Values from experiment

| compound | linear thermal expansion coefficient [10⁻⁶/K], experimental |
|---|---|
| BaNdCo1.6Fe0.4O6 (double perovskite, oxygen-deficient (O6-delta), low-temperature range, 298 to 523 K) | 18.9 |
| NbC (Fm-3m, fcc B1, 298 K) | 6 |
| V2AlC (along c) | 9.5 |
| Si3N4 (ceramic, hot-pressed) | 3.28 |